compound	unit cell (lab-measured)
Cu2O	a = 4.25 Å
Co0.5Zn1.5TiO4 (Fd-3m, spinel)	a = 8.46 Å
Ba4Dy6(SiO4)6(OH)2 (P63/m, apatite)	a = 9.66 Å, c = 6.95 Å
TlBa2CaCu2O7 (P4/mmm)	a = 3.86 Å, c = 12.75 Å
PrBa2Cu3O7 (orthorhombic 123 structure, oxygen content 7-δ)	c = 11.66 Å
HoMnO3 (P63cm, hexagonal, LuMnO3 type, prepared at 1400 °C, air-quenched)	a = 6.13 Å, c = 11.41 Å
Fe2SiO4 (Fd-3m, ahrensite)	a = 8.23 Å
Mn0.72Ga0.28 (I4/mmm, film, D0_22, on Cr (001))	a = 3.9 Å, c = 7 Å
ThHg3 (disordered hcp, approximate composition, varies between samples)	a = 3.38 Å, c = 4.72 Å
CoGe2 (orthorhombic, pseudotetragonal, B-face centered)	a = 5.68 Å, b = 5.68 Å, c = 10.82 Å
CuSeO3 (form II)	a = 5.96 Å, b = 7.01 Å, c = 12.24 Å
Pb10(PO4)4(GeO4)2 (P63/m, apatite)	a = 9.89 Å, c = 7.34 Å
Cd44Al88Si104O384(H2O)138 (Fd-3, zeolite X, partially dehydrated)	a = 24.82 Å
Li4RhH5 (orthorhombic)	a = 3.88 Å, b = 9.02 Å, c = 8.89 Å
Na0.875Ca8.375Al5.175Fe0.450Si0.375O18 (orthorhombic)	a = 10.88 Å, b = 10.85 Å, c = 15.11 Å
NaYb9(SiO4)6O2 (P63/m, powder, apatite)	a = 9.3 Å, c = 6.66 Å
LaAs (Fm-3m, rock salt)	a = 6.14 Å
ZrN (cubic)	a = 4.62 Å
CaLa2S4 (I-43d, Th3P4 type)	a = 8.66 Å
NaNO3 (soda niter)	a = 5.07 Å, c = 16.81 Å
GdCo2	a = 7.28 Å
MgGa2O4 (Fd-3m, polycrystal, spinel, slowly cooled)	a = 8.28 Å
Hg0.6Ti0.4Ba2Ca2Cu3O8.4 (1223, nominal composition)	a = 3.85 Å, c = 15.71 Å
Sr2.7La0.3Fe1.4Co0.6O7 (I4/mmm, ceramic, n = 2 Ruddlesden-Popper, oxygen-deficient (7-delta), in air, <3% perovskite impurity, 298 K)	a = 3.85 Å, c = 20.14 Å
Pb3Bi2S6 (lillianite, orthorhombic, natural mineral)	b = 20.45 Å
Na2Ni2Cr(PO4)3 (α)	a = 6.48 Å, c = 13.2 Å
La0.85Eu0.05Sm0.1BO3 (powder, aragonite)	a = 5.84 Å, b = 8.2 Å, c = 5.09 Å
LaOF (powder, α (cubic), 1073 K)	a = 5.85 Å
NiGa (Pm-3m, CsCl type)	a = 2.89 Å
SiC (α, 298 K)	a = 3.08 Å, c = 15.12 Å
Na4Zn2Si7O18(H2O)5 (gaultite)	a = 10.21 Å, b = 39.88 Å, c = 10.3 Å
H3PO3 (orthorhombic)	b = 12.06 Å